Experimental results

formula	superconducting temperature (measured) [K]
HgBa2Ca2Cu3O8 (Hg1223, excess oxygen)	133
V2Hf (Fd-3m, C15 (Laves phase))	9.2
Bi2Sr2CaCu2O8 (2212)	82.5
LaBaSrCu3O6.97 (tetragonal)	45
Al (zero field)	1.2
YNi2B2C	16.6
FeS (tetragonal, approximate)	5
YNi2B2C	14.5
BSr2Ca2Cu3O9	75
BiPdTe (C2)	1.2
Sr2RuO4 (midpoint of specific-heat jump; Tc is sample dependent)	1.13
SrTiO3 (oxygen-deficient, reduced by vacuum annealing)	0.25
K2CuC60 (onset, assumed composition, Cu2+ starting salt)	14.5
V3Ga (Pm-3n, A15, 1250 C, slow cooled, order parameter 0.98)	15.1
Ta0.335Nb0.335Hf0.165Zr0.165 (bcc)	6.6
Nb76Zr14Mo6Re4 (bcc)	7.8